Measured properties

According to lab measurements, TiO2 (P42/mnm, rutile, along c, 200 K) has a thermal conductivity of 13.7 W/(m K).
In the laboratory, C (Fd-3m, polycrystal, diamond, CVD, in XY plane of the plate) shows a thermal conductivity of 1400 W/(m K).
According to lab measurements, Ca3Co4O9 (polycrystal, 773 K) has a thermal conductivity of 1.3 W/(m K).
In the laboratory, TiO2 (298 K) shows a thermal conductivity of 8.4 W/(m K).